Tb3Co11B4 (P6/mmm, Ce3Co11B4 type, 298 K) by measurement -> unit cell c = 9.82 Å
SN (monoclinic, (SN)x polymer, residual monoclinic part after grinding) by measurement -> unit cell a = 4.04 Å, b = 4.43 Å, c = 7.85 Å
ZrO2 (powder, monoclinic) by measurement -> unit cell a = 5.15 Å, b = 5.21 Å, c = 5.32 Å
C (3R graphite) by measurement -> unit cell a = 2.46 Å
CaAl2(CO3)2(OH)4(H2O)3 (alumohydrocalcite, triclinic cell) by measurement -> unit cell a = 6.5 Å, b = 14.46 Å, c = 5.68 Å
Bi2Sr2Ca2Cu3O10 (pseudo-tetragonal Bi-2223) by measurement -> unit cell c = 37.1 Å
Mn2O3 (α, orthorhombic) by measurement -> unit cell a = 9.41 Å, b = 9.42 Å, c = 9.42 Å
FeF2 (P42/mnm, rutile type) by measurement -> unit cell a = 4.68 Å, c = 3.28 Å